Measured properties

[experimental] Fe7S8 (monoclinic 4C pyrrhotite): Curie temperature = 315 °C